compound & method & unit cell \\
\hline
B (R-3m, α-rhombohedral, hexagonal cell) & experiment & a = 4.908 Å, c = 12.567 Å \\
U0.76Pu0.19Am0.03Np0.02O2 (Fm-3m, ceramic, fluorite) & experiment & a = 5.46 Å \\
Si (298.3 K) & experiment & a = 5.429 Å \\
GeSe & experiment & b = 3.83 Å \\